Reported measurements

- MgCl2 (298 K): standard entropy (lab-measured) 89.6 J/(mol K)
- KOH (monoclinic, 298.15 K): standard entropy (lab-measured) 78.9 J/(mol K)